Values from experiment

Fe4As2O11 (P-1, at 589 nm, angelellite, least principal value) | measured | refractive index 2.13
LiInSe2 (at 1000 nm, as-grown crystal, n_X, least principal value) | measured | refractive index 2.2977